formula	melting point (measured) [K]
ZnO	2242
H2O (ice Ih)	273
TaCr2	2222
Rn (triple point)	202.1